Reported measurements

formula & method & core-level binding energy [eV] \\
\hline
WSe2 (monolayer, 3d5/2, on sapphire, for Se) & experiment & 55 \\
La2O3 (1s, for O) & experiment & 528.6 \\
Mn2O3 (2p3/2, for Mn) & experiment & 641.9 \\
KBr (2p1/2, for K) & experiment & 297.2 \\
La0.7Ca0.3MnO3 (2p3/2, Mn4+ component, for Mn) & experiment & 641.8 \\
Ru (L2 edge (2p1/2), for Ru) & experiment & 2966.9 \\
Pb (4p1/2, for Pb) & experiment & 764 \\
Zr0.82Y0.18O1.91 (film, cubic, 3d3/2, Y2O3-stabilised ZrO2, fired at 1000 C, for Zr) & experiment & 184.6 \\
W (4p3/2, for W) & experiment & 423.6 \\
NaCl (2p3/2, for Cl) & experiment & 198.6 \\
Na2SeO4 (3p3/2, for Se) & experiment & 164.6 \\
Na2MoO4 (3d5/2, for Mo) & experiment & 232 \\
C3N4 (powder, graphitic, N 1s, sp2 nitrogen C-N=C, adventitious carbon at 284.6 eV, for N) & experiment & 398.3 \\
V (L1, for V) & experiment & 628 \\
Sm2O3 (1s, referenced to C 1s at 285.0 eV, for O) & experiment & 529.2 \\
YBa2Cu3O7 (orthorhombic, 3d5/2, for Y, 300 K) & experiment & 155.7 \\